Measured properties

By experiment, one obtains for Cu (annealed, 99.90+% Cu, 293 K) a resistivity of 1.7 μΩ cm.
Measurements on Ta2N (293 K) yield a resistivity of 263 μΩ cm.
Measurements on La1.92Ba0.08CuO4 (in the basal plane, 250 K) yield a resistivity of 7000 μΩ cm.
By experiment, one obtains for ZrAl (293 K) a resistivity of 105 μΩ cm.
Measurements on ReO3 (300 K) yield a resistivity of 10 μΩ cm.
By experiment, one obtains for Ir (293 K) a resistivity of 5.7 μΩ cm.
Measurements on Zr (P63/mmc, hcp, 293 K) yield a resistivity of 42 μΩ cm.
By experiment, one obtains for Rh (polycrystal, wrought metal, 273 K) a resistivity of 4.3 μΩ cm.
By experiment, one obtains for Ir (Fm-3m, fcc, 273 K) a resistivity of 5 μΩ cm.
By experiment, one obtains for Bi (residual resistivity subtracted, 295 K) a resistivity of 116 μΩ cm.
By experiment, one obtains for Co (given as electrical conductivity) a resistivity of 6.2 μΩ cm.
Measurements on Pt (293 K) yield a resistivity of 10 μΩ cm.